Pb3CoNb2O9 (perovskite, relaxor) | experimental | ferroelectric Curie temperature -70 °C
SrTeO3 | experimental | ferroelectric Curie temperature 485 °C
PbTa2O6 (orthorhombic, tungsten bronze related) | experimental | ferroelectric Curie temperature 260 °C
K3Li2Nb5O15 (film, single-crystal sputtered film) | experimental | ferroelectric Curie temperature 460 °C
GeTe (approximate, second-order transition) | experimental | ferroelectric Curie temperature 352 °C
Ba0.94Sr0.06Zr0.18Ti0.82O3 (ceramic, tape cast) | experimental | ferroelectric Curie temperature 34 °C
Ba0.99Ta0.01Ti0.995Zn0.005O3 (ceramic, tetragonal perovskite, approximate, nominal composition, about 95% dense, 10 kHz to 1 MHz) | experimental | ferroelectric Curie temperature 123 °C
LiNbO3 | experimental | ferroelectric Curie temperature 1210 °C
(Pb(Mg0.3333Nb0.6667)O3)0.67(PbTiO3)0.33 (perovskite, approximate value, at morphotropic phase boundary composition) | experimental | ferroelectric Curie temperature 150 °C
K0.5Bi0.5TiO3 (tetragonal perovskite) | experimental | ferroelectric Curie temperature 380 °C
PbTa2O6 | experimental | ferroelectric Curie temperature 265 °C
Ba0.945Ca0.055Sn0.09Ti0.91O3 (ceramic, approximate) | experimental | ferroelectric Curie temperature 60 °C
Pb(Mg0.3333Nb0.6667)0.7Ti0.3O3 | experimental | ferroelectric Curie temperature 140 °C
Pr2(MoO4)3 | experimental | ferroelectric Curie temperature 235 °C
BiFeO3 (rhombohedral perovskite, approximate) | experimental | ferroelectric Curie temperature 837 °C
PbMg0.31Nb0.62Ti0.07O3 (film, relaxor, 0.93PMN-0.07PT) | experimental | ferroelectric Curie temperature 27 °C